Experimental results

Experiment gives TiC0.64 (Fm-3m, B1, 300 K) a unit cell of a = 4.32 Å. Experiments find that Zr63.5Fe31.5O5 (Fd-3m, Ti2Ni type, arc-melted and annealed alloy) has a unit cell of a = 12.19 Å. Experiment gives CsReO4 (orthorhombic) a unit cell of b = 5.98 Å, c = 14.27 Å. Experiments find that NbS2 (2s) has a unit cell of a = 3.31 Å, c = 11.89 Å. Experiment gives TmTe0.7Se0.3 (film, polycrystalline film) a unit cell of a = 6.15 Å. Experiments find that LiH (Fm-3m, rock-salt, 7LiH isotopic composition, 413 K) has a unit cell of a = 4.1 Å. Experiments find that (Cl2AlNPCl3)2 (triclinic) has a unit cell of a = 7.19 Å, b = 8.44 Å, c = 8.57 Å. Experiment gives Ti (hcp) a unit cell of c = 4.69 Å. Experiment gives Eu (Im-3m, bcc) a unit cell of a = 4.58 Å. Experiments find that CdY4S7 (Y5S7 type) has a unit cell of a = 12.79 Å. Experiments find that KCoO2 (powder, β, tetragonal) has a unit cell of a = 5.72 Å, c = 7.4 Å. Experiments find that YBa2Cu3O7 (film, as-deposited c-axis film on YSZ, nominally full oxygen content) has a unit cell of c = 11.67 Å. Experiment gives Rb4U5O16Cl2 (monoclinic) a unit cell of a = 10.21 Å, b = 7.01 Å, c = 19.64 Å. Experiment gives VF3 (DO12) a unit cell of a = 5.17 Å, c = 13.4 Å. Experiments find that FeOCl (powder) has a unit cell of a = 3.77 Å, b = 7.91 Å, c = 3.3 Å. Experiment gives Mg2Al2SiO5(OH)4 (amesite) a unit cell of a = 5.31 Å, b = 9.19 Å, c = 14.01 Å. Experiments find that Zr (P63/mmc, hcp, 300.3 K) has a unit cell of c = 5.15 Å. Experiments find that YCo6Ge6 (YCo6Ge6 type) has a unit cell of a = 5.07 Å, c = 3.91 Å. Experiments find that CeRhAl4Si2 (P4/mmm, KCu4S3 type) has a unit cell of a = 4.22 Å, c = 8.01 Å. Experiments find that CuSbS2 (wolfsbergite) has a unit cell of b = 3.79 Å, c = 14.48 Å. Experiment gives Ar (Fm-3m, fcc) a unit cell of a = 5.32 Å. Experiment gives Y (Im-3m, β (bcc), 1763 to 1782 K) a unit cell of a = 4.11 Å. Experiments find that CuZn3 (δ, cP2) has a unit cell of a = 3.01 Å. Experiment gives CeN (Fm-3m, B1) a unit cell of a = 5.02 Å. Experiments find that GaAs (F-43m, zinc blende) has a unit cell of a = 5.7 Å. Experiment gives Au0.79Ge0.21 (P63/mmc, hcp, metastable, quenched from the liquid) a unit cell of a = 2.87 Å, c = 4.73 Å. Experiments find that UO3 (cubic) has a unit cell of a = 4.15 Å. Experiments find that Ge7Sb2Te10 (trigonal) has a unit cell of a = 4.24 Å. Experiment gives LaCo5H3.4 (β) a unit cell of a = 8.97 Å, b = 5.41 Å, c = 4.09 Å. Experiment gives Fe3B (low-temperature, tetragonal) a unit cell of a = 8.65 Å, c = 4.31 Å. Experiment gives LaBa2Cu3O7 (orthorhombic 1-2-3) a unit cell of a = 3.88 Å, b = 3.94 Å, c = 11.82 Å. Experiment gives LiAlSi2O6 (spodumene) a unit cell of a = 9.5 Å, c = 5.24 Å.